Measured properties

As measured, Si (diffused in oxygen (oxidising ambient), implanted P dose 1e12 cm-2, for P, 1373 K) is found to have a diffusion coefficient of 2.34e-13 cm²/s.

As measured, MgO (doped with 1382 ppm Sc, for O, 1773 K) is found to have a diffusion coefficient of 2.9e-15 cm²/s.

As measured, Pd0.18Au0.22Ag0.6 (partial (direct) coefficient in ternary alloy, Au as dependent component, for Ag, 898 K) is found to have a diffusion coefficient of 1.19e-13 cm²/s.

Cu1.89Se (interdiffusion against Cu1.89Ag0.05Se, for Ag, 545 K) was studied experimentally, and its diffusion coefficient equals 3.6e-06 cm²/s.

As measured, Fe0.996P0.004 (0.23 wt% P alloy, for N, 858 K) is found to have a diffusion coefficient of 9e-08 cm²/s.

Fe (γ, for Mo, 1373 K) was studied experimentally, and its diffusion coefficient equals 4e-11 cm²/s.

As measured, GaAs (F-43m, zincblende, diffusion through SiO2 films, for Te, 1373 K) is found to have a diffusion coefficient of 2e-12 cm²/s.

LiTaO3 (Li2O out-diffusion, for Li, in the basal plane, 1673 K) was studied experimentally, and its diffusion coefficient equals 2.5e-08 cm²/s.

CuI (γ, for Cu, 628 K) was studied experimentally, and its diffusion coefficient equals 4.1e-07 cm²/s.

As measured, Cu0.8257Au0.1743 (intrinsic diffusivity in concentration gradient, for Au, 1133 K) is found to have a diffusion coefficient of 3e-10 cm²/s.

As measured, Ti (for C, 1055 K) is found to have a diffusion coefficient of 5e-09 cm²/s.

As measured, Al2O3 (ruby, doped with 0.5 mass% Cr, for Fe, 1573 K) is found to have a diffusion coefficient of 3.16e-13 cm²/s.

Co1.21Fe1.79O4 (spinel, self-diffusion, for Co, 1353 K) was studied experimentally, and its diffusion coefficient equals 4e-11 cm²/s.

Si (extrinsic n-type, doped with 1E20 cm-3 P, for Co, 1073 K) was studied experimentally, and its diffusion coefficient equals 1.2e-07 cm²/s.

As measured, Bi2Al4O9 (Pbam, powder, 18O tracer, mean crystal radius 35 nm, for O, 1073 K) is found to have a diffusion coefficient of 2.3e-18 cm²/s.

As measured, Nb (polycrystal, for Nb, 2680 K) is found to have a diffusion coefficient of 1.43e-08 cm²/s.

K0.0049Na0.9951 (polycrystal, for Na, 273 K) was studied experimentally, and its diffusion coefficient equals 1.81e-09 cm²/s.

As measured, Fe (α, for C, 234 K) is found to have a diffusion coefficient of 5.7e-21 cm²/s.

Au0.42Cu0.58 (partial (intrinsic) coefficient in chemical gradient, for Cu, 1043 K) was studied experimentally, and its diffusion coefficient equals 4.38e-10 cm²/s.

Cu0.9587Zn0.0413 (polycrystal, for Cu, 1220 K) was studied experimentally, and its diffusion coefficient equals 9.23e-10 cm²/s.

As measured, Fe (α, for Fe, 1073 K) is found to have a diffusion coefficient of 3.1e-12 cm²/s.

As measured, Si (amorphous, film, hydrogenated (a-Si:H), approximate value, for Fe, 673 K) is found to have a diffusion coefficient of 2e-15 cm²/s.

As measured, MnO (tracer, oxygen pressure 1e-12 atm, for Mn, 1270 K) is found to have a diffusion coefficient of 2.01e-10 cm²/s.

As measured, Fe (austenite, 3 at% C, for C, 1121 K) is found to have a diffusion coefficient of 4.7e-08 cm²/s.